When TeO2 (tetragonal, adiabatic, Hill average from single-crystal constants, 293 K) is measured, the bulk modulus is 44.92 GPa. Researchers measured PbS (galena, 298 K) and found that its bulk modulus is 52.88 GPa. When Ca3Al2(SiO4)1.74(H4O4)1.28 (hibschite, garnet, adiabatic, 298 K) is measured, the bulk modulus is 100 GPa. When CaF2 (Fm-3m, fluorite, isothermal, 293 K) is measured, the bulk modulus is 81.17 GPa.